Experimental results

Experiment gives Mn2O3 (Ia-3, bixbyite, 298 K) a heat capacity of 99 J/(mol K).
Experiment gives Mo (bcc) a heat capacity of 23.5 J/(mol K).
Experiment gives Pr (column labelled Cv in source, 298 K) a heat capacity of 27.2 J/(mol K).
Experiment gives Cs2U4O12 (298.15 K) a heat capacity of 384 J/(mol K).
Experiments find that Na (mean over 0-100 C, 273 to 373 K) has a heat capacity of 28.21 J/(mol K).
Experiment gives Mg3Al2Si3O12 (pyrope, 298 K) a heat capacity of 325.6 J/(mol K).
Experiments find that As2O3 (claudetite, 298.15 K) has a heat capacity of 96.98 J/(mol K).
Experiments find that ThC1.94 (298 K) has a heat capacity of 56.69 J/(mol K).